Laboratory data

compound	magnetic order (experimental)
UAu2Al (Pnma, YPd2Si type)	antiferromagnetic
K2FeCl5(H2O)	antiferromagnetic
CeRh3B2 (polycrystal)	ferromagnetic
MnRh (P4/mmm, L1_0 (CuAu I type), ordered)	antiferromagnetic
UHg2 (P6/mmm, AlB2 type)	antiferromagnetic
UOSe	antiferromagnetic
PrBa2Cu3O7 (orthorhombic)	antiferromagnetic
Fe2O3 (γ, defect inverse spinel)	ferrimagnetic
Mn3GaN (noncollinear)	antiferromagnetic
Pb2MnReO6 (perovskite)	ferrimagnetic
KCr3(SO4)2(OH)6 (jarosite, partial ordering)	antiferromagnetic
Sr2NiTeO6 (nanocrystalline sample)	antiferromagnetic
MnS (Fm-3m, α (B1))	antiferromagnetic
KFe3AlSi3O10(OH)2 (annite)	antiferromagnetic
SmNi2B2C	antiferromagnetic
Sm3Co11B4	ferromagnetic
(NH4)2FeCl5(H2O) (incommensurate cycloidal, zero field)	antiferromagnetic
Yb2Ir2O7 (Fd-3m, pyrochlore)	antiferromagnetic
CeRhIn5 (helical)	antiferromagnetic
YNiO3 (orthorhombic)	antiferromagnetic
Ca2CrWO6 (B-site ordered perovskite)	ferrimagnetic
BaMn2As2 (G-type)	antiferromagnetic
CeGa2 (P6/mmm, AlB2 type)	ferromagnetic
NdCrO3 (perovskite)	antiferromagnetic
GdMnO3 (perovskite, weak parasitic ferromagnetism)	antiferromagnetic
Co40Fe40B20 (film)	ferromagnetic
Mn1.2Zn1.2Sn0.6O4 (Fd-3m, spinel)	ferrimagnetic
DyAl2 (Fd-3m, MgCu2-type Laves phase)	ferromagnetic
MnSeO4 (CuSO4 type)	antiferromagnetic
Cu2Fe2Ge4O13	antiferromagnetic
Ba2YRuO6 (double perovskite, type I)	antiferromagnetic
HoFeO3 (Pnma, canted, weak ferromagnetism)	antiferromagnetic